Measured properties

## DyCo2Fe2B
Experimental results
saturation moment per atom: 0.567 μB

## GdCuSi (P6/mmm, AlB2 type)
Experimental results
saturation moment per atom: 2.3 μB

## ErCo12B6 (in very high field, 4.2 K)
Experimental results
saturation moment per atom: 0.221 μB

## YTiO3 (4.2 K)
Experimental results
saturation moment per atom: 0.168 μB

## Np3As4
Experimental results
saturation moment per atom: 0.57 μB

## Ni (Fm-3m, fcc, from saturation magnetization at 0 K, 0 K)
Experimental results
saturation moment per atom: 0.604 μB

## Zn0.99Cu0.01O (film, p-type, 200 K)
Experimental results
saturation moment per atom: 0.002 μB

## CuCr2Se3Br
Experimental results
saturation moment per atom: 0.75 μB

## Fe76V4Si5B15 (amorphous, per Fe atom, extrapolated to 0 K from 77 and 293 K, 0 K)
Experimental results
saturation moment per atom: 1.44 μB

## Pd2MnGe (L21, spontaneous magnetisation at 4.2 or 5 K)
Experimental results
saturation moment per atom: 0.8 μB

## PtMnGa (F-43m, C1_b half-Heusler)
Experimental results
saturation moment per atom: 1.06 μB

## Co (hcp)
Experimental results
saturation moment per atom: 1.71 μB